compound, source, cohesive energy [kcal/mol]
"Ca (sublimation enthalpy at 298 K, 298 K)", experimental, 45.09